| composition | refractive index, lab-measured |
|---|---|
| Li (at 633 nm) | 0.2205 |
| SiO2 (amorphous, at 435.8 nm, vitreous silica, synthetic fused silica) | 1.4667 |
| Al2O3 (at 700 nm, α, ruby, 0.05% Cr-doped, along c, 298 K) | 1.755 |
| NH4CNS (at 589 nm, least principal value, 298 K) | 1.546 |